| compound | quadrupole splitting [mm/s], experimental |
|---|---|
| Fe4(OH)8Cl(H2O)1.5 (chloride green rust, Fe2+ site, second of two, for Fe, 78 K) | 2.6 |
| FeSiO3 (pyroxene, octahedral Fe2+, smaller-splitting site, for Fe, 77 K) | 2 |